formula	unit cell (measured)
NiAl (298 K)	a = 2.887 Å
Ni(OH)2 (powder, β)	a = 3.116 Å
ZnMoO4(H2O)2	a = 8.546 Å, b = 10.263 Å, c = 5.887 Å
FeNbO4 (polycrystal, monoclinic, 298 K)	a = 4.65 Å, b = 5.616 Å, c = 4.996 Å
Ir4Ge5 (tetragonal)	a = 5.615 Å, c = 18.308 Å
CsHo2Fe4As4O2 (I4/mmm, 12442 type)	a = 3.876 Å, c = 31.949 Å
Sm6CdGe2S14 (rhombohedral)	c = 5.733 Å
AmAl2 (Fd-3m, cubic Laves phase (MgCu2 type))	a = 7.861 Å
FeBW (TiNiSi type)	a = 5.823 Å, b = 3.161 Å, c = 6.81 Å
Na2S (Fm-3m, anti-fluorite, 298 K)	a = 6.537 Å
(Pt(NH3)4)3(Fe(CN)6)2(H2O)9	a = 15.313 Å, b = 8.535 Å, c = 16.206 Å
Cu2ZnSiS4 (α, orthorhombic)	b = 6.398 Å